{"formula": "Cr2O3 (at 2 MHz, 298 K)", "source": "experimental", "static permittivity": 12}
{"formula": "CaTiO3", "source": "experimental", "static permittivity": 170}